Reported measurements

As measured, HgO (orthorhombic) is found to have a formation enthalpy of -90 kJ/mol. As measured, CaH2 (298 K) is found to have a formation enthalpy of -192.5 kJ/mol. Na2SO4 (V, 298 K) was studied experimentally, and its formation enthalpy equals -1387.2 kJ/mol. As measured, MgTe (298.15 K) is found to have a formation enthalpy of -209.3 kJ/mol.